Values from experiment

Fe (cubic, 0 K) was studied experimentally, and its saturation magnetisation equals 2.19 T.
Y1.8Gd1.2Al0.225Fe4.775O12 (polycrystal, garnet, value quoted for series with small Co and Si additions, 298 K) was studied experimentally, and its saturation magnetisation equals 0.0767 T.
As measured, MnFe2O4 (Fd-3m, spinel, 0 K) is found to have a saturation magnetisation of 0.7 T.
As measured, Ni0.8Co0.2 (fcc) is found to have a saturation magnetisation of 0.91 T.
Co67Ni3Fe4Mo2B12Si12 (amorphous, saturation induction) was studied experimentally, and its saturation magnetisation equals 0.72 T.
As measured, Fe80B20 (amorphous, 298 K) is found to have a saturation magnetisation of 1.6 T.
As measured, Fe3O4 (magnetite) is found to have a saturation magnetisation of 0.616 T.
Fe0.512Ni0.488 (50 wt% Ni, annealed) was studied experimentally, and its saturation magnetisation equals 1.6 T.
Ni0.790Fe0.187Mo0.023 (78.5% Ni, 3.8% Mo, furnace cooled) was studied experimentally, and its saturation magnetisation equals 0.85 T.
Ni (maximum (low-temperature limit) value) was studied experimentally, and its saturation magnetisation equals 0.635 T.
Y2Co17 (P63/mmc, Th2Ni17 type, 4.2 K) was studied experimentally, and its saturation magnetisation equals 1.33 T.
NiFe2O4 (spinel, 293 K) was studied experimentally, and its saturation magnetisation equals 0.323 T.
Co (P63/mmc, hcp) was studied experimentally, and its saturation magnetisation equals 1.832 T.
As measured, Ni3Fe (awaruite) is found to have a saturation magnetisation of 1.19 T.
As measured, Ni0.777Fe0.223 (78.5 wt% Ni Permalloy, slow cooled then air quenched) is found to have a saturation magnetisation of 1.13 T.
Co58Fe5Ni10Si16B11 (amorphous) was studied experimentally, and its saturation magnetisation equals 0.53 T.
Co0.7Zn0.3Fe2O4 (Fd-3m, polycrystal, spinel, 513 K) was studied experimentally, and its saturation magnetisation equals 0.0767 T.
As measured, NiFe2O4 (polycrystal, spinel, 293 K) is found to have a saturation magnetisation of 0.276 T.
MnAl (P4/mmm, τ, L1_0) was studied experimentally, and its saturation magnetisation equals 0.75 T.
As measured, Bi0.9Gd0.1FeO3 (film, pseudo-cubic perovskite, polycrystalline film on Pt-buffered glass) is found to have a saturation magnetisation of 0.024 T.
Fe2O3 (powder, gamma, approximate, submicron recording particles) was studied experimentally, and its saturation magnetisation equals 0.44 T.
As measured, Fe is found to have a saturation magnetisation of 2.163 T.
LaFeO3 (orthorhombically distorted perovskite) was studied experimentally, and its saturation magnetisation equals 0.00762 T.
Eu1.0Tm2.0Ga0.6Fe4.4O12 (film, garnet) was studied experimentally, and its saturation magnetisation equals 0.075 T.
Fe40Ni40P16B4 (amorphous) was studied experimentally, and its saturation magnetisation equals 0.83 T.
Fe2O3 (maghemite, 293 K) was studied experimentally, and its saturation magnetisation equals 0.49 T.
As measured, Co (hcp, 4.2 K) is found to have a saturation magnetisation of 1.834 T.
As measured, Co5Y (298 K) is found to have a saturation magnetisation of 1.11 T.
NiFe2O4 (spinel) was studied experimentally, and its saturation magnetisation equals 0.336 T.
As measured, Fe0.311Ni0.444Co0.245 (45 wt% Ni, 25 wt% Co, 298 K) is found to have a saturation magnetisation of 1.55 T.
As measured, Fe (polycrystal, purified iron sheet, 99.95% Fe, annealed) is found to have a saturation magnetisation of 2.15 T.
BaNiFe17O27 (W-type hexaferrite, 293 K) was studied experimentally, and its saturation magnetisation equals 0.343 T.